Laboratory data

- CaCO3 (R-3c, calcite, average for zero-porosity isotropic aggregate): longitudinal speed of sound (lab-measured) 6.26 km/s
- LiH (polycrystal, 6Li isotope, 298 K): longitudinal speed of sound (lab-measured) 10.67 km/s
- Ni (polycrystal): longitudinal speed of sound (lab-measured) 5.73 km/s
- Mg3Si2O5(OH)4 (serpentine): longitudinal speed of sound (lab-measured) 6.63 km/s
- MnF2 (along [001], 4.2 K): longitudinal speed of sound (lab-measured) 6.6 km/s
- SiC: longitudinal speed of sound (lab-measured) 11.2 km/s
- ZnO (piezoelectrically active mode, 300 K): longitudinal speed of sound (lab-measured) 6.4 km/s
- Be4B (ceramic, contains BeO and BeB2 impurities and some porosity): longitudinal speed of sound (lab-measured) 12.75 km/s
- Be3Al2Si6O18 (beryl, along [100]): longitudinal speed of sound (lab-measured) 10.61 km/s
- KI (Fm-3m, rock salt, Hill average of single-crystal constants, 300 K): longitudinal speed of sound (lab-measured) 2.498 km/s
- InP: longitudinal speed of sound (lab-measured) 4.58 km/s
- Ni: longitudinal speed of sound (lab-measured) 5.9 km/s